Experiments find that ZnSO4 (298 K) has a standard entropy of 110.6 J/(mol K).
Experiment gives NaClO4 (298 K) a standard entropy of 142.3 J/(mol K).
Experiments find that K2Si4O9 (298 K) has a standard entropy of 265.7 J/(mol K).
Experiment gives NH4VO3 (rhombic, 298 K) a standard entropy of 141 J/(mol K).
Experiments find that CaFeSi2O6 (hedenbergite, 298.15 K) has a standard entropy of 175 J/(mol K).
Experiment gives Na3VO4 (cubic, 298 K) a standard entropy of 190 J/(mol K).
Experiment gives K2CO3 (monoclinic, 298 K) a standard entropy of 155.5 J/(mol K).
Experiment gives Mg (P63/mmc, hcp, 298 K) a standard entropy of 32.66 J/(mol K).
Experiment gives AlP (F-43m, zincblende, 298.15 K) a standard entropy of 47.3 J/(mol K).
Experiment gives HgO (trigonal, 298.15 K) a standard entropy of 73.2 J/(mol K).
Experiments find that Au2O3 (Fdd2, 298 K) has a standard entropy of 130 J/(mol K).
Experiment gives CuSO4(H2O) (298 K) a standard entropy of 149.8 J/(mol K).
Experiment gives Ca2Al2SiO7 (gehlenite, 298 K) a standard entropy of 210 J/(mol K).
Experiment gives WCl4 (298 K) a standard entropy of 183.9 J/(mol K).
Experiments find that ZrN (cubic, 298 K) has a standard entropy of 38.9 J/(mol K).
Experiment gives Mg (hexagonal) a standard entropy of 33 J/(mol K).
Experiment gives HoBr3 (298 K) a standard entropy of 194.1 J/(mol K).
Experiments find that NbI5 (298 K) has a standard entropy of 343.09 J/(mol K).
Experiments find that Ca3SiO5 (R-3m, trigonal, 298 K) has a standard entropy of 168.6 J/(mol K).
Experiments find that MnMoO4 (monoclinic, 298 K) has a standard entropy of 136 J/(mol K).
Experiment gives NaClO3 (cubic) a standard entropy of 123.4 J/(mol K).
Experiment gives RbClO4 (298.15 K) a standard entropy of 160.6 J/(mol K).
Experiment gives BaWO4 (298 K) a standard entropy of 154.1 J/(mol K).
Experiments find that HgBr2 (orthorhombic) has a standard entropy of 180 J/(mol K).